Laboratory data

## HfC
Lab-measured results
melting point: 3830 °C

## Ag0.904Cd0.096 (melting point or solidus)
Lab-measured results
melting point: 910 °C

## Bi
Lab-measured results
melting point: 271.4 °C

## KOH(H2O)
Lab-measured results
melting point: 145 °C

## Ni57In22P21
Lab-measured results
melting point: 736 °C

## SF6 (above 1 atm sublimation point)
Lab-measured results
melting point: -50.2 °C

## Li2HfCl6 (above 1 atm decomposition temperature)
Lab-measured results
melting point: 557 °C

## Ta0.8Zr0.2C (maximum of solid-solution melting curve)
Lab-measured results
melting point: 3940 °C

## NaI
Lab-measured results
melting point: 670 °C

## Se (trigonal, 99.999+ % purity)
Lab-measured results
melting point: 217 °C

## MnZn6
Lab-measured results
melting point: 620 °C

## Eu(NO3)3(H2O)6 (in closed tube)
Lab-measured results
melting point: 85 °C

## Sm2GeTe4 (incongruent)
Lab-measured results
melting point: 730 °C

## MgZnF4
Lab-measured results
melting point: 1185 °C

## Mo
Lab-measured results
melting point: 2622 °C

## SeF6 (above 1 atm sublimation point)
Lab-measured results
melting point: -34.7 °C